Laboratory data

Researchers measured BeO (P63mc, bromellite) and found that its elastic constant C11 is 470 GPa.

When SiO2 (α-quartz, adiabatic, constant electric field, 298 K) is measured, the elastic constant C11 is 86.8 GPa.

When Ti44Al56 is measured, the elastic constant C11 is 186 GPa.

When Sn (I41/amd, β (bct)) is measured, the elastic constant C11 is 73.5 GPa.

When CsI (Pm-3m, CsCl structure, adiabatic, 298 K) is measured, the elastic constant C11 is 24.5 GPa.

Researchers measured NbN (film, cubic single-crystal film) and found that its elastic constant C11 is 556 GPa.

When LiIO3 (α, hexagonal) is measured, the elastic constant C11 is 82.5 GPa.

When ZrC (Fm-3m, rock salt) is measured, the elastic constant C11 is 441 GPa.

Researchers measured ZnS (298 K) and found that its elastic constant C11 is 104 GPa.

When NaF (adiabatic, 298 K) is measured, the elastic constant C11 is 96 GPa.

When InAs (F-43m, zincblende, n-type, 298 K) is measured, the elastic constant C11 is 83.29 GPa.

Researchers measured InSb (F-43m, sphalerite, 300 K) and found that its elastic constant C11 is 66.9 GPa.

When NbO2 (low-temperature phase (distorted rutile), at low temperature) is measured, the elastic constant C11 is 433 GPa.

When RbAl(SO4)2(H2O)12 (298 K) is measured, the elastic constant C11 is 25.35 GPa.

When KAl3Si3O10(OH)2 (muscovite, treated as hexagonal) is measured, the elastic constant C11 is 178 GPa.

Researchers measured MgAl2O4 (Fd-3m, spinel, natural crystal, adiabatic, before heat treatment, 488 K) and found that its elastic constant C11 is 284.6 GPa.

When CsBr (220 K) is measured, the elastic constant C11 is 31.37 GPa.

When Cd (P63/mmc, hcp, adiabatic, 300 K) is measured, the elastic constant C11 is 115.2 GPa.

When Cu (cubic, adiabatic, 298 K) is measured, the elastic constant C11 is 168 GPa.

Researchers measured CaF2 and found that its elastic constant C11 is 163.57 GPa.

When NaNH4SeO4(H2O)2 (293 K) is measured, the elastic constant C11 is 28.63 GPa.

Researchers measured KAlSi3O8 (monoclinic, monoclinic, unique axis along z) and found that its elastic constant C11 is 66 GPa.

When Al5.1Li3Cu (icosahedral quasicrystal, 298 K) is measured, the elastic constant C11 is 102.5 GPa.

Researchers measured Hg (trigonal, solid mercury) and found that its elastic constant C11 is 36 GPa.

When Si (Fd-3m, cubic diamond, 298 K) is measured, the elastic constant C11 is 166 GPa.

When Gd (P63/mmc, hcp, 298 K) is measured, the elastic constant C11 is 66.7 GPa.

Researchers measured Si (Fd-3m, diamond) and found that its elastic constant C11 is 165.64 GPa.

Researchers measured Y (P63/mmc, hcp, 350 K) and found that its elastic constant C11 is 77.1 GPa.

Researchers measured Au (Fm-3m, fcc, 800 K) and found that its elastic constant C11 is 175.5 GPa.

When Tb is measured, the elastic constant C11 is 69.2 GPa.

Researchers measured SiO2 (P3121, α-quartz, constant electric field, 298 K) and found that its elastic constant C11 is 86.05 GPa.

Researchers measured Hg3Ga2Te6 (77 K) and found that its elastic constant C11 is 45.5 GPa.